formula	electron mobility (measured) [cm²/(V s)]
Ag2Te (α, high-temperature form, above 149.5 °C, Hall)	1600
ZnS (guide value for pure material, 298 K)	140